Values from experiment

Si (amorphous, film, undoped a-Si:H, 9.4 at.% H, for H) was studied experimentally, and its diffusion prefactor D0 equals 0.0081 cm²/s.

As measured, GaSb (F-43m, zinc blende, for In, 593 to 923 K) is found to have a diffusion prefactor D0 of 1.2e-07 cm²/s.

Au0.5Ni0.5 (polycrystal, for Au) was studied experimentally, and its diffusion prefactor D0 equals 0.091 cm²/s.

As measured, Sn (β, for Sn, along c) is found to have a diffusion prefactor D0 of 12.8 cm²/s.